Experimental results

composition, source, electron mobility [cm²/(V s)]
"SiC (6H, drift, 300 K)", measured, 300
"AlSb (F-43m, cubic ZnS, heavy-mass electrons, 300 K)", measured, 180